Measured properties

Nb by measurement -> work function 4.19 eV
W ((10 9 0) face, stepped vicinal surface, 2300 K) by measurement -> work function 5.1 eV
SrB6 (Richardson constant 0.14 A/cm2K2) by measurement -> work function 2.67 eV
Mg by measurement -> work function 3.46 eV
U (tetragonal, 938 to 1043 K) by measurement -> work function 3.52 eV
Al (metal gate in Al-SiO2-Si diode) by measurement -> work function 4.1 eV
Mg by measurement -> work function 3.67 eV
Th by measurement -> work function 3.36 eV
Cu (W0 in W = W0 + alpha T, extrapolated to 0 K) by measurement -> work function 4.42 eV
TiC (polycrystal, effective work function for A = 120 A/cm2/K2, vacuum hot-pressed, 1800 K) by measurement -> work function 4.12 eV
W ((112) face, relative to W foil reference taken as 4.55 eV) by measurement -> work function 4.76 eV
K by measurement -> work function 2.4 eV